Reported measurements

Researchers measured Ge (at 1600 nm) and found that its refractive index is 4.

Researchers measured Si (at 620 nm) and found that its refractive index is 3.92.

Researchers measured SnO2 (P42/mnm, at 589 nm, cassiterite) and found that its refractive index is 1.9968.

When Ru (at 488 nm, in the basal plane) is measured, the refractive index is 3.21.

When MgCO3(H2O)5 (P21/c, at 589 nm, lansfordite, greatest principal value) is measured, the refractive index is 1.5023.

When Cu(UO2)2(SO4)2(OH)2(H2O)8 (at 589 nm, johannite, greatest principal value) is measured, the refractive index is 1.614.

Researchers measured CsF (at 589 nm, coordination number 6) and found that its refractive index is 1.478.

When Cu2B2O4Cl2(H2O)4 (at 589 nm, bandylite, single listed value) is measured, the refractive index is 1.692.

When TiO2 (film, at 550 nm, dip-coated film) is measured, the refractive index is 2.3.

When GaP (at wavelength near the band-gap wavelength, 298 K) is measured, the refractive index is 3.3.

Researchers measured Mg2MnO2(BO3) (C2/m, at 589 nm, pinakiolite, middle principal value) and found that its refractive index is 2.05.

Researchers measured KNO3 (at 405 nm, middle principal value) and found that its refractive index is 1.5299.

Researchers measured Mn3O4 (tetragonal, 293 K) and found that its refractive index is 2.46.

When InP (F-43m, at 1240 nm, zincblende) is measured, the refractive index is 3.22.

Researchers measured KI (at 486 nm) and found that its refractive index is 1.6871.

When Na0.8Ca0.2Al1.2Si2.8O8 (at 589 nm, plagioclase (oligoclase), greatest principal value) is measured, the refractive index is 1.547.

When LiNbO3 (at 4000 nm, in the basal plane) is measured, the refractive index is 2.1155.

Researchers measured SiO2 (at 589 nm, low tridymite (monoclinic), greatest principal value) and found that its refractive index is 1.474.

Researchers measured SiO2 (amorphous, average index) and found that its refractive index is 1.458.

When SiO2 (amorphous, at 486.1 nm, vitreous silica, synthetic fused silica) is measured, the refractive index is 1.4631.

When SrWO4 (at 589 nm, tetragonal, along c) is measured, the refractive index is 1.8719.

When ZrO2 (film, at 350 nm) is measured, the refractive index is 2.15.

Researchers measured YVO4 (at 1550 nm, in the basal plane) and found that its refractive index is 1.9447.

Researchers measured Fe2(OH)2(SO4)2(H2O)7 (P-1, at 589 nm, hohmannite, greatest principal value) and found that its refractive index is 1.655.